Al2O3 (ceramic) by measurement -> Vickers hardness 17.5 GPa
Y2Si2O7 (P21/c, ceramic, γ) by measurement -> Vickers hardness 6.2 GPa
Y3Al5O12 (Ia-3d, ceramic, garnet) by measurement -> Vickers hardness 11.3 GPa
TiB2 (ceramic, hot-pressed at 1800 C, 97.8% dense, 873 K) by measurement -> Vickers hardness 10.8 GPa